[experimental] CuInP2S6: ferroelectric Curie temperature = 315 K
[experimental] PbSc0.5Ta0.5O3 (B-site order degree S = 0.7): ferroelectric Curie temperature = 294 K
[experimental] SbSBr0.5I0.5: ferroelectric Curie temperature = 207 K
[experimental] Ba0.9Sr0.1TiO3 (ceramic, cubic-tetragonal transition, on heating): ferroelectric Curie temperature = 371 K
[experimental] GeTe (approximate, cubic to rhombohedral on cooling): ferroelectric Curie temperature = 670 K
[experimental] KNbO3 (perovskite): ferroelectric Curie temperature = 698 K
[experimental] PbZr0.52Ti0.48O3 (approximate): ferroelectric Curie temperature = 640 K
[experimental] PbTiO3: ferroelectric Curie temperature = 763 K
[experimental] RbFe(MoO4)2 (trigonal): ferroelectric Curie temperature = 3.8 K
[experimental] LiH3(SeO3)2 (extrapolated to 1 bar from high pressure, above melting point): ferroelectric Curie temperature = 420 K
[experimental] BaTiO3 (ceramic): ferroelectric Curie temperature = 385 K
[experimental] PbTiO3: ferroelectric Curie temperature = 800 K
[experimental] Li(Fe0.5Ta0.5)O2F (pseudo-ilmenite): ferroelectric Curie temperature = 833 K
[experimental] GeTe (R3m, α, rhombohedral, approximate, to cubic β phase): ferroelectric Curie temperature = 700 K
[experimental] Ba0.99Mn0.01TiO3 (ceramic, tetragonal perovskite): ferroelectric Curie temperature = 387 K
[experimental] Zn0.91Cr0.09O (film): ferroelectric Curie temperature = 370 K
[experimental] Ni3B7O13Cl (boracite, cubic -43m1' to orthorhombic mm21'): ferroelectric Curie temperature = 610 K